Laboratory data

By experiment, one obtains for ZnSe (F-43m, zinc blende, undoped, above 760 C, for Zn) an activation energy of diffusion of 3 eV. By experiment, one obtains for Cu (for Al) an activation energy of diffusion of 1.7432 eV.